Reported measurements

composition, source, Debye temperature [K]
"NaBr (from measured elastic constants, elastic)", measured, 224
"Hg2I2 (tetragonal, Hill average of single-crystal elastic constants, elastic, 298 K)", measured, 88
"Re (P63/mmc, hcp)", measured, 430
"YBa2Cu3O7 (ceramic, low-temperature limit, from T^3 term of 2-15 K fit, calorimetric)", measured, 430
"C48Cs (from low-temperature T^3 term, calorimetric)", measured, 319
"SnTe (from 125Te recoil-free fraction, Debye model, 85 to 250 K)", measured, 141
Pd (elastic), measured, 261
"Ar (solid, low temperature, not extrapolated to 0 K)", measured, 85
"La1.85Sr0.15CuO4 (from T^3 term, calorimetric)", measured, 450
MgAl2O4, measured, 860
"Si (from specific heat near T = half the Debye temperature, calorimetric)", measured, 630
"MgO (Fm-3m, rock salt, Hill average from single-crystal constants, elastic, 300 K)", measured, 937